Laboratory data

- LuGaZn8O11 (P63/mmc, (1,8)-type): unit cell (experimental) a = 3.301 Å, c = 53.17 Å
- MoF5 (MoF5 type): unit cell (experimental) a = 9.61 Å, b = 14.22 Å, c = 5.16 Å
- MnAs (MnP type): unit cell (experimental) a = 6.39 Å
- Ca9Si6O18H2(OH)8(H2O)6 (jennite): unit cell (experimental) a = 10.576 Å, b = 7.265 Å, c = 10.931 Å
- AgSbS2 (LiFeO2 type): unit cell (experimental) a = 5.647 Å
- Ca3TiMgGe3O12 (garnet): unit cell (experimental) a = 12.35 Å
- Ti5Si3 (P63/mcm, D8_8 (Mn5Si3 type)): unit cell (experimental) a = 7.463 Å, c = 5.165 Å
- CuCl (F-43m, sphalerite): unit cell (experimental) a = 5.4 Å
- BaGa12O19 (P63/mmc, magnetoplumbite, along c): unit cell (experimental) c = 23 Å
- Ag2CdGeS4 (orthorhombic): unit cell (experimental) b = 6.868 Å
- ThO2 (Fm-3m, fluorite): unit cell (experimental) a = 5.59 Å
- Cu0.5Co1.5SnS4 (cubic): unit cell (experimental) a = 10.21 Å
- Nd(Co0.56Fe0.44)9Si2 (I41/amd, polycrystal, BaCd11-derived tetragonal, along a): unit cell (experimental) a = 9.9 Å
- Na2SiO3: unit cell (experimental) a = 10.43 Å, b = 6.02 Å, c = 4.81 Å
- La4BaCu5O13 (P4/mmm, tetragonal perovskite-like, oxygen content 13+delta): unit cell (experimental) a = 8.648 Å, c = 3.859 Å
- Pr0.67Sr0.33Mn0.98Fe0.02O3 (ceramic, orthorhombic perovskite, 298 K): unit cell (experimental) a = 5.451 Å, b = 7.704 Å, c = 5.479 Å
- HoTl (Pm-3m, CsCl type): unit cell (experimental) a = 3.72 Å
- Pb5SO8 (monoclinic): unit cell (experimental) c = 11.482 Å
- CoGe2Tb2 (CoSc2Si2 type, B2/m setting, c unique, gamma 118.18 deg): unit cell (experimental) a = 10.569 Å, b = 10.209 Å, c = 4.212 Å
- CoMn2O4 (tetragonally distorted spinel): unit cell (experimental) a = 8.1 Å, c = 9.3 Å
- BeB2 (P6/mmm, hexagonal): unit cell (experimental) a = 9.79 Å, c = 9.55 Å
- Rb0.3Nb0.3W0.7O3 (hexagonal tungsten bronze superstructure): unit cell (experimental) a = 21.96 Å, b = 12.66 Å, c = 3.889 Å
- RuSbS (arsenopyrite type, 298 K): unit cell (experimental) c = 6.19 Å
- Ag2In2SiS6: unit cell (experimental) a = 12.138 Å, b = 7.168 Å, c = 12.117 Å